Reported measurements

- Co2MnAl (Fm-3m, L2_1): magnetic order (measured) ferromagnetic
- NdCr3(BO3)4 (easy-plane): magnetic order (measured) antiferromagnetic
- La2MnCoO6: magnetic order (measured) ferromagnetic
- Fe2O3 (α, bulk): magnetic order (measured) antiferromagnetic
- Gd (film, (0001) face): magnetic order (measured) ferromagnetic
- Y3Fe5O12 (amorphous, roller-quenched flakes, under 3% crystalline): magnetic order (measured) antiferromagnetic
- NiO (bulk, below 523 K): magnetic order (measured) antiferromagnetic
- MnB (crystalline state): magnetic order (measured) ferromagnetic
- Fe1.1Ti0.9O3 (R-3, polycrystal, ilmenite, 78 K): magnetic order (measured) ferrimagnetic
- UCu2P2 (P-3m1, CaAl2Si2 type): magnetic order (measured) ferromagnetic
- Cr0.886Ru0.114: magnetic order (measured) antiferromagnetic
- Fe7S8 (monoclinic pyrrhotite, 300 K): magnetic order (measured) ferrimagnetic
- Fe4N (Fe4N type): magnetic order (measured) ferromagnetic
- LuCrO3 (canted, weak ferromagnetic moment along a): magnetic order (measured) antiferromagnetic
- Fe0.378Co0.523Cr0.099 (stainless Invar, Fe-54%Co-9%Cr): magnetic order (measured) ferromagnetic
- EuTe (NaCl type): magnetic order (measured) antiferromagnetic